Measured properties

[measured] PrSeF (P4/nmm, PbFCl type): unit cell = a = 4.05 Å, c = 7.13 Å
[measured] S4N4 (monoclinic): unit cell = a = 8.75 Å, b = 7.16 Å, c = 8.65 Å
[measured] CsGaSnS4 (β, cubic): unit cell = a = 13.357 Å
[measured] Ho2O3 (Ia-3, D5_3 (bixbyite type)): unit cell = a = 10.58 Å
[measured] MnFe2O4 (Fd-3m, powder, spinel, hydrothermal, 32 nm crystallites): unit cell = a = 8.489 Å
[measured] V2Hf0.5Zr0.5 (Fd-3m, powder, C15 cubic Laves, 298 K): unit cell = a = 7.42 Å
[measured] USi2 (β, hexagonal): unit cell = a = 4.028 Å, c = 3.852 Å
[measured] Mn (β, A13, 298 K): unit cell = a = 6.315 Å
[measured] NaBH4 (Fm-3m, powder): unit cell = a = 6.148 Å
[measured] SmRh2Sn4: unit cell = a = 18.45 Å, b = 4.421 Å, c = 7.21 Å
[measured] PoCl2: unit cell = a = 4.331 Å, b = 8.944 Å, c = 7.292 Å
[measured] Pb3(TeO3)2Br2 (powder, monoclinic): unit cell = a = 16.891 Å, b = 5.68 Å, c = 11.042 Å